Laboratory data

Measurements on MgO (Fm-3m, rock salt, Hill average of single-crystal elastic constants, 300 K) yield a shear modulus of 131.11 GPa.